Measured properties

Q: What thermal conductivity has been measured for Sn?
A: 0.625 W/(cm K).

Task: give the experimental result for Nb (273 K).
Answer: thermal conductivity 0.533 W/(cm K)

Task: give the experimental result for CaSnO3 (specimen density 5.08 g/cm3, 0.57% water absorption, second run, 337.4 K).
Answer: thermal conductivity 0.03 W/(cm K)

Q: What thermal conductivity has been measured for SiC (one value given for all polytypes, 298 K)?
A: 4.5 W/(cm K).

Q: What thermal conductivity has been measured for Si (typical value, high purity, 100 K)?
A: 8.84 W/(cm K).

Task: give the experimental result for H2O (P63/mmc, ice Ih, 93 K).
Answer: thermal conductivity 0.07 W/(cm K)

Task: give the experimental result for C (Fd-3m, diamond, Type IIb, electrically conducting, 300 K).
Answer: thermal conductivity 13.5 W/(cm K)

Task: give the experimental result for Fe (fcc, 99.998% pure, annealed, 1500 K).
Answer: thermal conductivity 0.318 W/(cm K)

Q: What thermal conductivity has been measured for Ge (Fd-3m, diamond, 800 K)?
A: 0.193 W/(cm K).

Q: What thermal conductivity has been measured for CaSnO3 (ceramic, sample density 5.08 g/cm3, water absorption 0.57%, 406.8 K)?
A: 0.0295 W/(cm K).

Q: What thermal conductivity has been measured for Ga0.5In0.5As (lattice part)?
A: 0.05 W/(cm K).

Task: give the experimental result for Sn (high-purity, 100 K).
Answer: thermal conductivity 0.853 W/(cm K)

Q: What thermal conductivity has been measured for Dy (ferromagnetic side of the transition, along c, 88 K)?
A: 0.12 W/(cm K).

Q: What thermal conductivity has been measured for C (Fd-3m, diamond, type I, unirradiated, 320 K)?
A: 8.3 W/(cm K).

Task: give the experimental result for Fe (273.2 K).
Answer: thermal conductivity 0.865 W/(cm K)

Task: give the experimental result for Al (purity at least 99.9%, 25 K).
Answer: thermal conductivity 40 W/(cm K)

Q: What thermal conductivity has been measured for C (diamond, type IIb, 298.2 K)?
A: 13.6 W/(cm K).

Q: What thermal conductivity has been measured for Ne (solid, solid neon, approximate value, 20 K)?
A: 0.004 W/(cm K).

Q: What thermal conductivity has been measured for Pt (99.999% pure, 900 K)?
A: 0.737 W/(cm K).

Task: give the experimental result for Al2O3 (ceramic, substrate ceramic).
Answer: thermal conductivity 0.26 W/(cm K)

Q: What thermal conductivity has been measured for In (4.2 K)?
A: 8.5 W/(cm K).

Q: What thermal conductivity has been measured for W (2000 K)?
A: 1 W/(cm K).

Task: give the experimental result for Y3Fe5O12 (zero field, 0.63 mm2 cross-section, along [130], 2.2 K).
Answer: thermal conductivity 0.0115 W/(cm K)

Q: What thermal conductivity has been measured for KH2AsO4 (tetragonal, along c, 109.9 K)?
A: 0.0149 W/(cm K).